MgO (ceramic, Knoop 100, 293 K) by measurement -> Knoop hardness 7.5 GPa
SiC (ceramic, 2.2 wt% Al4C3 additive, hot pressed 2200 C, mixed polytypes) by measurement -> Knoop hardness 20 GPa
Cr7C3 (load 0.01 kgf) by measurement -> Knoop hardness 12 GPa
SiC (ceramic, load 0.98 N, hot pressed, grade SiC-B) by measurement -> Knoop hardness 24 GPa
NaCl (Fm-3m, NaCl structure, maximum over indenter orientations and crystal faces) by measurement -> Knoop hardness 0.2 GPa
SiC by measurement -> Knoop hardness 25.85 GPa
BN (F-43m, cubic, HK0.1) by measurement -> Knoop hardness 47 GPa
Al2O3 (R-3c, corundum, 100 g load, average) by measurement -> Knoop hardness 20 GPa